Reported measurements

compound & method & defect level above the valence band [eV] \\
\hline
Si (donor level, for Sn-vacancy pair) & experiment & 0.317 \\
GaP (acceptor, for Cd) & experiment & 0.102 \\
Si (hole emission, p-type, electron-irradiated at 4.2 K; tentatively second donor level (+/++), for vacancy) & experiment & 0.13 \\
Ge (acceptor, first ionization level, for Pt) & experiment & 0.04 \\
Ge (acceptor, second of two levels, for Zn) & experiment & 0.09 \\
Si (donor, deep, for Pt) & experiment & 0.32 \\
Si (substitutional, for Au) & experiment & 0.34 \\
Ge (acceptor, for Zn) & experiment & 0.1 \\
Ge (double acceptor, second ionization level, for Co) & experiment & 0.43 \\
Si (single donor, hole trap, irradiated p-type, for divacancy) & experiment & 0.19 \\
GaAs (double donor, D++/D+ transition, As on Ga site, plastically deformed p-type, for As antisite) & experiment & 0.52 \\
Si (acceptor, plastically deformed, corrected for assumed 0.15 eV electrostatic interaction energy, for dislocation) & experiment & 0.23 \\
Cu2O (for Cu vacancy) & experiment & 0.45 \\
Ge (acceptor, second of two levels, for Cr) & experiment & 0.12 \\
Ge (dislocation-free, hydrogen-grown high-purity crystal, for divacancy-hydrogen complex (V2H)) & experiment & 0.072 \\
Ge (substitutional, acceptor, upper of two levels, for Au) & experiment & 0.5 \\
InSb (shallow acceptor, for Mn) & experiment & 0.009 \\
GaAs (acceptor, for Mg) & experiment & 0.029 \\
GaAs (acceptor on Ga site, for Mg) & experiment & 0.0288 \\
SiC (4H, donor, for V) & experiment & 1.4 \\
Si (acceptor, for Cu) & experiment & 0.4 \\
Si (acceptor, for Al) & experiment & 0.069 \\
Ge (second level, for Au) & experiment & 0.5 \\
GaSb (F-43m, zincblende, acceptor, approximate, for Si) & experiment & 0.01 \\